Laboratory data

## LiSrGaF6 (colquiriite, Cr3+ doped laser material, along c, 298 K)
Experimental results
thermal conductivity: 3.6 W/(m K)

## Mo (2893 K)
Experimental results
thermal conductivity: 73 W/(m K)